compound, source, band gap [eV]
NiI2 (charge-transfer gap), lab-measured, 1.7
Cu2CdSnS4 (tetragonal), lab-measured, 1.37
NiO, lab-measured, 3.2
GaP (4 K), lab-measured, 2.33
Se (300 K), lab-measured, 1.89
"CdTe (direct; zincblende and wurtzite not distinguished, 300 K)", lab-measured, 1.44
"InAs (direct, Varshni Eg at 0 K, 0 K)", lab-measured, 0.42
"CdCl2 (approximate, onset of interband transition above exciton peak, reflectance, 35 K)", lab-measured, 6.7
"TiO2 (P42/mnm, rutile, indirect)", lab-measured, 2.9
"PbO (orthorhombic, indirect)", lab-measured, 2.7
"Se (P3121, grey, hexagonal, 300 K)", lab-measured, 1.79
(NH4)2In2Sn2Se8 (monoclinic), lab-measured, 1.83
"Si (from Varshni fit, 300 K)", lab-measured, 1.12
V2O5, lab-measured, 2.23
"PbTe (direct, 0 K)", lab-measured, 0.19
Yb2O3 (cubic), lab-measured, 4.9
Ga2O3 (α), lab-measured, 5.2
"Ga0.5In0.5P (random alloy, 298 K)", lab-measured, 1.9
"GaP (indirect, fundamental absorption edge)", lab-measured, 2.24
"AgAsS2 (indirect, polarization parallel to crystal axis, indirect absorption edge, 295 K)", lab-measured, 2.11
"P (black, electrical and photoconductivity measurements)", lab-measured, 0.31
"C (Fd-3m, diamond, indirect, 298 K)", lab-measured, 5.41
La2S3, lab-measured, 2.91
ZnS (cubic), lab-measured, 3.83